Reported measurements

composition, source, diffusion coefficient [cm²/s]
"Cu2O (self-diffusion, Cu-deficient, O2 pressure 80.553 hPa, for Cu, 1273 K)", measured, 8e-08